Measured properties

When NiFe2O4 (net of sublattice moments) is measured, the saturation moment per atom is 0.3 μB.
Researchers measured EuO and found that its saturation moment per atom is 3.52 μB.
When Lu2Co17 (P63/mmc, Th2Ni17 type, 4.2 K) is measured, the saturation moment per atom is 1.45 μB.
Researchers measured YCo2 (amorphous, approximate, moment per Co atom) and found that its saturation moment per atom is 1.07 μB.
When Ho (full moment induced by applied field along easy direction, along b, 4.2 K) is measured, the saturation moment per atom is 10 μB.
When Ba4Zn2Fe36O60 (U-type hexaferrite) is measured, the saturation moment per atom is 0.593 μB.
Researchers measured CoPt (P4/mmm, L1_0, sample only partially ordered) and found that its saturation moment per atom is 0.95 μB.
Researchers measured Y0.25Fe0.75 (amorphous, film, evaporated film, no well-defined magnetic transition) and found that its saturation moment per atom is 0.6 μB.
When Y3Fe5O12 (Ia-3d, garnet) is measured, the saturation moment per atom is 0.25 μB.
Researchers measured Ho3Fe5O12 (garnet) and found that its saturation moment per atom is 0.76 μB.
When Ni (low-temperature saturation value) is measured, the saturation moment per atom is 0.604 μB.
When Fe (well below Curie temperature) is measured, the saturation moment per atom is 2.22 μB.
Researchers measured Nd2YAlFe4O12 (garnet, at 77 K, rises 0.52% per tesla, 77 K) and found that its saturation moment per atom is 0.138 μB.
Researchers measured Tm and found that its saturation moment per atom is 7.14 μB.
When RuY1.5Ce0.5Sr2Cu2O10 (Ru-1222, per Ru, extrapolated to infinite field, weak ferromagnet, 5 K) is measured, the saturation moment per atom is 0.0441 μB.
When La2Co14B (powder, 4.2 K) is measured, the saturation moment per atom is 1.17 μB.